Experimental results

compound	zone-centre LO phonon (measured) [cm⁻¹]
KBr	166
Ga0.496In0.504P (film, InP-like mode, spontaneously ordered alloy, 298 K)	360
EuO	400
GaSb (F-43m, sphalerite, 298 K)	233
Mg0.14Zn0.86O (P63mc, film, wurtzite, 1LO line, 325 nm excitation)	615
PbS	214
BAs (F-43m, zinc blende)	714
Al0.86Sc0.14N (P63mc, film, wurtzite, quasi-A1(LO), c-axis textured sputtered film under residual stress)	852
Si	510
CuBr (from spacing of broad-band emission structure, low temperature)	169
LiF	637
NH4Cl (P-43m, low-temperature ordered cubic (CsCl-type), translational F2 mode, low-temperature phase)	275